Measured properties

Experiment gives PbSe (cubic, from elastic constants) a bulk modulus of 54 GPa.
Experiment gives ZnS (F-43m, sphalerite, adiabatic, 298 K) a bulk modulus of 77 GPa.
Experiments find that CaSO4 (anhydrite) has a bulk modulus of 56 GPa.
Experiments find that KCl0.832Br0.168 (from single-crystal elastic constants, 298 K) has a bulk modulus of 18 GPa.